Reported measurements

compound & method & unit cell \\
\hline
K3FeF6 (tetragonal) & experiment & a = 8.59 Å, c = 8.66 Å \\
WCl6 (R-3, α) & experiment & a = 6.09 Å, c = 16.68 Å \\
Cu0.768Ge0.232 (ε, hexagonal, 883 K) & experiment & a = 4.168 Å, c = 5 Å \\
Y2Cl3 (Gd2Cl3 type) & experiment & a = 15.144 Å, b = 3.825 Å, c = 10.077 Å \\
CaThF6 (P-3c1, LaF3 type) & experiment & a = 6.994 Å, c = 7.171 Å \\
La3Sn1.25S7 (hexagonal) & experiment & a = 10.277 Å, c = 6.003 Å \\
Mn0.337Pd0.663 (β2, f.c. tetragonal) & experiment & a = 3.817 Å \\
Ca3Mn2Ge3O12 (Ia-3d, garnet) & experiment & a = 12.32 Å \\